Measured properties

composition	unit cell (measured)
CdCr1.49Ti0.59Se4 (cubic)	a = 10.75 Å
K4Hf3Te17 (107 K)	a = 10.15 Å, b = 29.89 Å, c = 11.63 Å
SiF4 (I-43m, powder, body-centred cubic)	a = 5.41 Å
KNiGa2(PO4)3(H2O)2 (monoclinic, 150 K)	a = 13.21 Å, b = 10.17 Å, c = 8.81 Å
Ta2O5 (orthorhombic)	a = 6.2 Å, b = 3.67 Å, c = 3.9 Å
BaFe11AlO19 (powder, M-type hexaferrite)	a = 5.86 Å, c = 23.1 Å
LiMgPO4 (olivine, Pmnb setting)	a = 5.87 Å, b = 10.15 Å, c = 4.68 Å
Cu5Gd (F-43m, AuBe5 type)	a = 7.06 Å
Dy(Fe0.7Co0.3)2 (Fd-3m, C15 Laves, 300 K)	a = 7.3 Å
Rh2FeGe (tetragonally distorted L2_1, c/a=1.074, 298 K)	a = 5.76 Å
KGa3(SO4)2(OH)6 (R-3m, powder, jarosite type, along a)	a = 7.24 Å
ThGeO4 (I41/amd, zircon type)	a = 7.23 Å, c = 6.54 Å
CaFe0.06Ti0.94O3 (powder, distorted perovskite, Pcmn setting)	a = 5.39 Å, b = 7.65 Å, c = 5.44 Å
P4S3I2 (triclinic)	a = 7.31 Å, b = 7.35 Å, c = 19.61 Å
RhGe1.5Se1.5 (trigonal)	a = 12.06 Å, c = 14.83 Å
HgTe (F-43m, zincblende (B3))	a = 6.41 Å
Tl(B5O6(OH)4)(H2O)2 (monoclinic)	a = 11.28 Å, b = 7.16 Å, c = 13.93 Å
Sc0.25Ho0.75B4 (P4/mbm, 298 K)	a = 7.06 Å, c = 3.98 Å
SrZr0.98Er0.01Yb0.01O2.99 (ceramic, orthorhombic perovskite)	a = 5.82 Å, b = 8.21 Å, c = 5.8 Å
CuHg(SCN)4 (orthorhombic)	a = 9.03 Å, b = 7.68 Å, c = 15.15 Å
NiSb2O4 (P42/mbc, schafarzikite type)	a = 8.37 Å, c = 5.91 Å
Al2Si2O5(OH)4 (kaolinite, triclinic)	a = 5.14 Å, b = 8.93 Å, c = 7.37 Å
Al5C3N (hexagonal)	a = 3.28 Å, c = 21.67 Å
Ce3InS6 (La3InS6 type)	a = 16.91 Å, b = 13.94 Å, c = 4.08 Å